Values from experiment

By experiment, one obtains for KBr a bulk plasmon energy of 13.5 eV.
By experiment, one obtains for TiSe2 (all 16 valence electrons, q parallel to c, along c) a bulk plasmon energy of 19.6 eV.
By experiment, one obtains for Ge (amorphous) a bulk plasmon energy of 15.8 eV.
Measurements on Na yield a bulk plasmon energy of 5.87 eV.
By experiment, one obtains for Ni a bulk plasmon energy of 22.1 eV.
Measurements on Si yield a bulk plasmon energy of 17 eV.
By experiment, one obtains for Si (after Ar ion bombardment cleaning, 442 eV reflected beam) a bulk plasmon energy of 16.3 eV.
Measurements on ScH2 yield a bulk plasmon energy of 17.2 eV.
By experiment, one obtains for NaCl (dominant loss peak, often interpreted as volume plasmon) a bulk plasmon energy of 15.5 eV.
By experiment, one obtains for Li a bulk plasmon energy of 7.12 eV.
Measurements on Ti3AlC2 yield a bulk plasmon energy of 20 eV.
By experiment, one obtains for As2S3 (amorphous) a bulk plasmon energy of 19.2 eV.
By experiment, one obtains for NiTi (Pm-3m, B2, matrix around Ni4Ti3 precipitates, slightly Ni-rich alloy) a bulk plasmon energy of 18.9 eV.